Laboratory data

formula, source, linear thermal expansion coefficient [10⁻⁶/K]
"Bi (in the basal plane, 293 to 513 K)", experimental, 12
"Ce0.5Ho0.5O1.75 (Fm-3m, fluorite, 293 to 1473 K)", experimental, 11.95